In the laboratory, CdTe (Cd-saturated crystals, for Te, 783 to 1203 K) shows a diffusion prefactor D0 of 8.54e-07 cm²/s.